Laboratory data

Q: What unit cell has been measured for HfFe6Ga6 (I4/mmm, ThMn12 type)?
A: a = 8.63 Å, c = 4.72 Å.

Task: give the experimental result for KAlSiO4 (hexagonal).
Answer: unit cell a = 27.06 Å, c = 8.57 Å

Q: What unit cell has been measured for YbIr2 (Fd-3m, MgCu2 type (C15))?
A: a = 7.477 Å.

Q: What unit cell has been measured for Mn3GaCrGe3O12 (Ia-3d, garnet)?
A: a = 12.051 Å.

Task: give the experimental result for Cu2SnTe3 (cubic).
Answer: unit cell a = 6.048 Å

Task: give the experimental result for V2AlC (P63/mmc, H phase (Cr2AlC type)).
Answer: unit cell a = 2.913 Å, c = 13.14 Å

Task: give the experimental result for Zn3In2S6 (hexagonal).
Answer: unit cell a = 3.85 Å

Task: give the experimental result for Ca5(PO4)3F (P63/m, fluorapatite, natural Durango crystal, minor Na, rare-earth, Cl).
Answer: unit cell a = 9.391 Å, c = 6.878 Å

Task: give the experimental result for Ga3Ho5 (I4/mcm, Cr5B3 type).
Answer: unit cell a = 7.59 Å, c = 14.001 Å

Task: give the experimental result for NiAs2 (orthorhombic, polymorph with c = 11.42 A).
Answer: unit cell a = 5.752 Å, b = 5.822 Å

Task: give the experimental result for KIO3 (perovskite, cubic perovskite cell).
Answer: unit cell a = 4.47 Å

Q: What unit cell has been measured for SmCl3(H2O)6 (298 K)?
A: b = 6.61 Å.

Task: give the experimental result for MoO2 (monoclinic, distorted rutile type).
Answer: unit cell a = 5.608 Å, b = 4.842 Å, c = 5.517 Å

Q: What unit cell has been measured for SmH2 (Fm-3m, fluorite)?
A: a = 5.375 Å.

Q: What unit cell has been measured for AmBr2 (P4/n, SrBr2 type)?
A: a = 11.592 Å, c = 7.121 Å.

Q: What unit cell has been measured for Sr8Al9Ga7Si30 (I-43m, powder, type VIII clathrate, 298 K)?
A: a = 10.442 Å.

Task: give the experimental result for KCoFeF6 (tetragonal tungsten bronze type).
Answer: unit cell a = 12.505 Å, c = 3.92 Å

Task: give the experimental result for Ga2O3 (R-3c, α).
Answer: unit cell a = 4.98 Å, c = 13.43 Å

Q: What unit cell has been measured for TiAl3 (Pm-3m, metastable L1_2, AuCu3 type, made by splat cooling)?
A: a = 3.972 Å.

Q: What unit cell has been measured for Ni(NH3)6(PF6)2 (K2PtCl6 type)?
A: a = 11.91 Å.

Q: What unit cell has been measured for MnO (powder, doubled pseudo-cubic antiferromagnetic supercell, 80 K)?
A: a = 8.85 Å.

Q: What unit cell has been measured for La1.8Sr0.2CuO4 (powder)?
A: a = 3.77 Å, c = 13.224 Å.

Task: give the experimental result for IrSn2 (cF12).
Answer: unit cell a = 6.34 Å

Task: give the experimental result for GdNi3 (R-3m, powder, PuNi3 type).
Answer: unit cell a = 4.993 Å, c = 24.49 Å

Task: give the experimental result for Rb2O2 (orthorhombic).
Answer: unit cell a = 4.201 Å, b = 7.075 Å, c = 5.983 Å

Q: What unit cell has been measured for NH4MgPO4(H2O)6 (struvite)?
A: a = 6.98 Å, b = 6.1 Å, c = 11.2 Å.

Task: give the experimental result for ZrOBr2(H2O)8 (P-421c).
Answer: unit cell a = 17.65 Å, c = 7.95 Å

Task: give the experimental result for Na3Sc2(PO4)3 (R-3c, β, NASICON type).
Answer: unit cell a = 8.928 Å, c = 22.276 Å

Q: What unit cell has been measured for NaVOPO4 (α, monoclinic)?
A: a = 6.518 Å, b = 8.446 Å, c = 7.115 Å.

Q: What unit cell has been measured for Mg2Ge (Fm-3m, antifluorite)?
A: a = 6.378 Å.

Q: What unit cell has been measured for PmOBr (P4/nmm, PbFCl type)?
A: a = 3.98 Å, c = 7.56 Å.

Q: What unit cell has been measured for NbN (hexagonal (2))?
A: a = 2.93 Å.